Reported measurements

| composition | unit cell, experimental |
|---|---|
| Na2CO3 (β, 713 K) | a = 9 Å, b = 5.24 Å, c = 6.31 Å |
| AlNbO4 | a = 12.151 Å, b = 3.735 Å, c = 6.486 Å |
| Y0.6Ca0.4Ba1.6Sr0.4Cu3O6.05 (polycrystal, tetragonal RE-123 structure) | a = 3.854 Å, c = 11.709 Å |
| Zn(OH)2 (ashoverite (tetragonal)) | a = 6.825 Å, c = 33.36 Å |